Reported measurements

composition, source, diffusion prefactor D0 [cm²/s]
"Fe (Im-3m, alpha and delta, measured at 1023-1173 and 1673-1723 K, for S, 1023 to 1723 K)", experimental, 1.35
"Zr (polycrystal, β, low-energy term of two-exponential fit, for Zr, 1173 to 2023 K)", experimental, 8.5e-05